Reported measurements

AgF2 (Pbca, orthorhombic, shorter of two distances, for Ag-F) by measurement -> bond length 2.1 Å
NiCd5 (P-43m, NiCd5 type, primitive cubic gamma, shortest Cd(3)-Cd(3) distance, for Cd-Cd) by measurement -> bond length 2.7 Å
PdS2 (PdS2 type, within S2 group, for S-S) by measurement -> bond length 2.1 Å
Na2Ru(NO2)4(NO)(OH)(H2O)2 (to nitro ligand, for Ru-N) by measurement -> bond length 2.1 Å
CuSO4(H2O)5 (mean, for O-H) by measurement -> bond length 0.96 Å
Ta4SiTe4 (Pbam, shortest of several, for Ta-Te) by measurement -> bond length 2.8 Å
CoSn (P6/mmm, CoSn type (hP6), for Sn-Sn) by measurement -> bond length 3 Å
S (orthorhombic, within S8 ring molecule, for S-S) by measurement -> bond length 2.1 Å
RbCaF3 (Pm-3m, perovskite, for Ca-F) by measurement -> bond length 2.2 Å
MgCO3 (R-3c, calcite type, for C-O) by measurement -> bond length 1.3 Å
Se (β-cubic, for Se-Se) by measurement -> bond length 2.5 Å
Ta6Cl15 (within Ta6 octahedron, for Ta-Ta) by measurement -> bond length 2.9 Å
RbMnF4 (medium equatorial bond, second Mn site, for Mn-F, 9.6 K) by measurement -> bond length 1.9 Å
KCuF3 (I4/mcm, shortest of three Cu-F distances in distorted octahedron, for Cu-F) by measurement -> bond length 1.9 Å
Lu2SiO5 (C2/c, monoclinic, mean, 7-coordinate Lu(I) site, for Lu-O) by measurement -> bond length 2.3 Å
Mg (P63/mmc, hcp, for Mg-Mg, 298 K) by measurement -> bond length 3.2 Å
YMnO3 (hexagonal, apical Mn-O1, after strong-gravity treatment, for Mn-O, 298 K) by measurement -> bond length 1.9 Å
EuLuCuTe3 (Cmcm, average over coordination polyhedron, for Lu-Te) by measurement -> bond length 3 Å
In2O3 (Ia-3, bixbyite, In2 site, middle of three distances, for In-O) by measurement -> bond length 2.2 Å
GeF4 (intramolecular bond in molecular crystal, for Ge-F) by measurement -> bond length 1.7 Å
CdGeP2 (crystalline, for Cd-P) by measurement -> bond length 2.5 Å
Tl2Ba2Ca2Cu3O10 (I4/mmm, tetragonal Tl-2223, for Tl-O, 298 K) by measurement -> bond length 1.9 Å
RbBr (cation-anion distance, half the cubic cell edge, for Rb-Br) by measurement -> bond length 3.4 Å
SrFe(CN)5NO(H2O)4 (C2/m, nitrosyl N, for Fe-N) by measurement -> bond length 1.6 Å